Laboratory data

composition	density (experimental) [g/cm³]
Y0.6Si9.2Al2.8O1.1N14.9 (P31c, α'-sialon (α-Si3N4 type), observed density)	3.3
MoSi2 (C11, tetragonal)	6.3